Laboratory data

When KCl (833 to 1033 K) is measured, the Schottky defect formation energy is 2.31 eV.

When LaF3 (tysonite) is measured, the Schottky defect formation energy is 2.08 eV.

When NaCl (anion contribution neglected) is measured, the Schottky defect formation energy is 2.3 eV.

Researchers measured KCl and found that its Schottky defect formation energy is 2.64 eV.

When NaCl (approximate) is measured, the Schottky defect formation energy is 2.3 eV.

Researchers measured NaF and found that its Schottky defect formation energy is 2.56 eV.

When KCl is measured, the Schottky defect formation energy is 2.22 eV.

Researchers measured KBr (per vacancy pair) and found that its Schottky defect formation energy is 2.37 eV.

Researchers measured CsI (CsCl type) and found that its Schottky defect formation energy is 2.14 eV.

When NaCl (Fm-3m, rock-salt, approximate formation enthalpy) is measured, the Schottky defect formation energy is 2.4 eV.

Researchers measured AgBr and found that its Schottky defect formation energy is 1.62 eV.

When KF (Fm-3m, rock salt) is measured, the Schottky defect formation energy is 2.72 eV.

Researchers measured NaCl and found that its Schottky defect formation energy is 2.5 eV.

When KCl is measured, the Schottky defect formation energy is 2.4 eV.

When LiF (NaCl type) is measured, the Schottky defect formation energy is 2.68 eV.

Researchers measured KBr and found that its Schottky defect formation energy is 2.53 eV.